{"formula": "SrFe12O19", "source": "lab-measured", "smallest direct gap [eV]": 1.7}
{"formula": "BaSe (Fm-3m, NaCl type, direct gap at X point, 2 K)", "source": "lab-measured", "smallest direct gap [eV]": 3.66}
{"formula": "GaSe (P-6m2, ε, magneto-optical absorption, 4.2 K)", "source": "lab-measured", "smallest direct gap [eV]": 2.13}
{"formula": "AlSb (p-type, electroreflectance, 300 K)", "source": "lab-measured", "smallest direct gap [eV]": 2.22}
{"formula": "AlSb (F-43m, sphalerite)", "source": "lab-measured", "smallest direct gap [eV]": 2.38}
{"formula": "WS2 (3R, A exciton transition energy, exciton binding not added, 77 K)", "source": "lab-measured", "smallest direct gap [eV]": 2.06}
{"formula": "Mn2V2O7 (film, UV-visible absorption)", "source": "lab-measured", "smallest direct gap [eV]": 1.75}
{"formula": "Cu2ZnSiS4 (Pmn21, wurtz-stannite, E perpendicular to c, extrapolated to 0 K, piezoreflectance, 0 K)", "source": "lab-measured", "smallest direct gap [eV]": 3.39}
{"formula": "GaP (0 K)", "source": "lab-measured", "smallest direct gap [eV]": 2.88}
{"formula": "Al0.5In0.5P (film, 6e+17 carriers per cm³, p-type cladding layer in laser structure, photoreflectance)", "source": "lab-measured", "smallest direct gap [eV]": 2.61}
{"formula": "Ga0.34Al0.66As (Schottky barrier photoresponse, 300 K)", "source": "lab-measured", "smallest direct gap [eV]": 2.3}
{"formula": "FeSi2 (Cmce, beta, optical)", "source": "lab-measured", "smallest direct gap [eV]": 0.85}
{"formula": "BaTiO3 (optical absorption, 298 K)", "source": "lab-measured", "smallest direct gap [eV]": 3.05}
{"formula": "CdGa2S4 (I-4, defect chalcopyrite, E parallel to c, polarized absorption, along c)", "source": "lab-measured", "smallest direct gap [eV]": 3.25}
{"formula": "CaSe (Fm-3m, NaCl type, direct gap at X point, 2 K)", "source": "lab-measured", "smallest direct gap [eV]": 4.9}
{"formula": "AlP (300 K)", "source": "lab-measured", "smallest direct gap [eV]": 3.56}
{"formula": "CdIn2Se4 (I-4, β, absorption edge)", "source": "lab-measured", "smallest direct gap [eV]": 1.49}
{"formula": "ZnSiAs2 (I-42d, chalcopyrite, 298 K)", "source": "lab-measured", "smallest direct gap [eV]": 2.13}
{"formula": "Si (Fd-3m, diamond, 300 K)", "source": "lab-measured", "smallest direct gap [eV]": 3.3}
{"formula": "GaP", "source": "lab-measured", "smallest direct gap [eV]": 2.74}
{"formula": "Fe2O3 (R-3c, film, hematite, direct optical gap, pyrolysis film, optical absorption)", "source": "lab-measured", "smallest direct gap [eV]": 2.15}
{"formula": "WSe2 (2H, A exciton series limit, n = 2 to 5, thickness above 200 nm, exciton absorption series, 117 K)", "source": "lab-measured", "smallest direct gap [eV]": 1.78}
{"formula": "GaP (zinc blende)", "source": "lab-measured", "smallest direct gap [eV]": 2.86}
{"formula": "Si (approximate)", "source": "lab-measured", "smallest direct gap [eV]": 3.5}